Experiments find that Al2Se3 (α, 300 K) has a density of 3.9 g/cm³. Experiments find that Na1.76Mg0.6Al10.35O17 (β''-Al2O3) has a density of 3.3 g/cm³. Experiments find that LiTb(MoO4)2(H2O)2 (powder, 298 K) has a density of 4 g/cm³. Experiments find that (NH4)2SiF6 (β hexagonal) has a density of 2.2 g/cm³. Experiments find that Na0.5Ca0.5Al1.5Si2.5O8 (andesine) has a density of 2.7 g/cm³. Experiment gives Al2(SiO4)O (β) a density of 3.2 g/cm³. Experiment gives Ca2GeS4 (orthorhombic, calculated from X-ray cell) a density of 2.7 g/cm³. Experiment gives Re (P63/mmc, hcp, 293 K) a density of 21 g/cm³. Experiments find that Mg2SiO4 (forsterite) has a density of 3.2 g/cm³. Experiments find that LiNO3 has a density of 2.4 g/cm³. Experiment gives AsS (realgar, mineral, from specific gravity) a density of 3.6 g/cm³. Experiment gives MgFe2(PO4)2(OH)2(H2O)8 (P-1, ushkovite, measured specific gravity) a density of 2.4 g/cm³. Experiments find that TbFeO3 (Pnma, X-ray density) has a density of 7.7 g/cm³. Experiment gives KAlSi2O6 (leucite, tetragonal, approximate) a density of 2.5 g/cm³. Experiments find that Zn (given as relative density) has a density of 7.1 g/cm³. Experiment gives Cd2P2Se6 (rhombohedral, experimental density) a density of 5 g/cm³.